{"formula": "Al2O3 (ceramic, 99.5% purity, 293 K)", "source": "experimental", "thermal conductivity [W/(m K)]": 29}
{"formula": "Si3N4 (P63/m, β, single grain within a sintered ceramic, along a)", "source": "experimental", "thermal conductivity [W/(m K)]": 69}
{"formula": "Cu (873 K)", "source": "experimental", "thermal conductivity [W/(m K)]": 366}
{"formula": "NH4Cl (solid, sample pressed at 8000 atm, 83 K)", "source": "experimental", "thermal conductivity [W/(m K)]": 10.9}
{"formula": "Ni (99.99% pure, 173 K)", "source": "experimental", "thermal conductivity [W/(m K)]": 115}
{"formula": "Cr2AlC (211 MAX phase, lattice part, 298 K)", "source": "experimental", "thermal conductivity [W/(m K)]": 2.5}
{"formula": "Si (polycrystal, dense, fine-grained, typical value, 773 K)", "source": "experimental", "thermal conductivity [W/(m K)]": 45}
{"formula": "Ag (273 K)", "source": "experimental", "thermal conductivity [W/(m K)]": 458.2}
{"formula": "Pb (99.73% Pb, 298 K)", "source": "experimental", "thermal conductivity [W/(m K)]": 34.8}
{"formula": "BeO (typical value, 873.2 K)", "source": "experimental", "thermal conductivity [W/(m K)]": 61}
{"formula": "ZrO2 (1478 K)", "source": "experimental", "thermal conductivity [W/(m K)]": 2.05}
{"formula": "ZrO2", "source": "experimental", "thermal conductivity [W/(m K)]": 2.9}